| formula | exciton binding energy [eV], measured |
|---|---|
| CaF2 (from exciton peak to conduction band bottom, spectra accuracy about 0.6 eV) | 1 |
| NaF (tightly bound (Frenkel) exciton) | 0.8 |
| CdSe (n = 1 direct exciton) | 0.015 |
| ZnO (P63mc, wurtzite, B exciton, vapor-grown) | 0.0566 |
| ZnO (P63mc, wurtzite, C exciton, 4.2 K) | 0.058 |
| KBr (from Wannier series, n=1 and 2 lines) | 0.55 |
| CdS (P63mc, wurtzite, A exciton) | 0.0294 |
| NaI | 0.3 |